Laboratory data

compound, source, bond length [Å]
"CrPS4 (C2, mean, for P-S)", experimental, 2.05
"NH4SO3F (Pnma, partial O/F disorder, no thermal-motion correction, for S-F)", experimental, 1.502
"SrRuO3 (short in-plane Ru-O(1) bond, for Ru-O)", experimental, 1.9809
"K2Cu(SO4)2(H2O)6 (Tutton salt, Cu-O(9), shortest bond, for Cu-O, 298 K)", experimental, 1.943
"YBa2Cu4O8 (Cmmm, Y-124, Y-O2 site pair, for Y-O)", experimental, 2.4
"ZnS (deduced from lattice constant, for Zn-S)", experimental, 2.342
KReO4 (for Re-O), experimental, 1.723
"Rb2TeCl6 (Fm-3m, K2PtCl6 type, uncorrected for thermal motion, for Te-Cl)", experimental, 2.525
"Al2SiO5 (sillimanite, mean Si-O distance in the silicate tetrahedra, for Si-O)", experimental, 1.615
"CuO (shorter of two Cu-O distances, for Cu-O)", experimental, 1.95
"Rb3PdF5 (P4/mbm, tetragonal, for Pd-F)", experimental, 1.926
"SeO2 (bridging, within the chain, for Se-O)", experimental, 1.78
"Fe1.97Mn0.03O3 (powder, γ (spinel-related), around octahedral Mn dopant; fine-particle powder, for Mn-O)", experimental, 1.95
"KPt(NH3)Cl3(H2O) (Cl trans to N, for Pt-Cl)", experimental, 2.321
"Nd (Im-3m, β, bcc, high-temperature phase, stable above 1135 K, for Nd-Nd)", experimental, 3.58
"BaLaGa3O7 (P-421m, tetragonal, Ga-I to O-I site, for Ga-O)", experimental, 1.837
"RhSb2 (CoSb2 type, shorter of alternating metal-metal distances in chains, for Rh-Rh)", experimental, 3.04
"NaAlSi3O8 (high albite, mean over T2m tetrahedron, disordered Si/Al, Amelia, for (Si,Al)-O)", experimental, 1.643
"Ca3TeO6 (P21/c, for Te-O)", experimental, 1.92
"LiNbO3 (longer Nb-O bonds, for Nb-O)", experimental, 2.11
"Ga2O3 (C2/m, β, average, tetrahedral Ga(1) site, for Ga-O)", experimental, 1.83
"CuAsS (lautite, for As-S)", experimental, 2.25
Cs2PtI6 (for Pt-I), experimental, 2.697
"GaP (four-coordinate Ga, for Ga-P)", experimental, 2.36
"Zn2P2O7 (C2/c, α, to bridging oxygen, second (staggered) anion, for P-O, 298 K)", experimental, 1.6
"BaS (Fm-3m, rock-salt, for Ba-S)", experimental, 3.175
"Eu (Im-3m, bcc, for Eu-Eu, 298 K)", experimental, 3.96
"Fe0.5Ni0.5As2 (Pnnm, marcasite/loellingite type, for As-As, 298 K)", experimental, 2.475
"MnP4O11 (P21/c, mean over six-coordinated Mn sites, for Mn-O)", experimental, 2.2
"CaPd3O4 (Pm-3n, powder, NaxPt3O4 type, for Pd-O)", experimental, 2.032
"UO2F2 (short bond in uranyl group, for U-O)", experimental, 1.74
"NbS2Cl2 (within metal-metal bonded pair, for Nb-Nb)", experimental, 2.9